[measured] Au0.5758Ni0.4242 (296.5 K): density = 16 g/cm³
[measured] As2S3 (P21/c, orpiment, calculated from unit cell): density = 3.5 g/cm³
[measured] MnFe2(PO4)2(OH)2(H2O)8 (P-1, laueite, from X-ray cell): density = 2.6 g/cm³
[measured] UOCl (tetragonal): density = 8.8 g/cm³
[measured] Ti0.497Ni0.503 (shape-memory fiber): density = 6.5 g/cm³
[measured] CsICl2 (orthorhombic): density = 3.7 g/cm³
[measured] BaBr2(H2O) (Pnma, orthorhombic): density = 4.2 g/cm³
[measured] ZnF2 (tetragonal): density = 4.9 g/cm³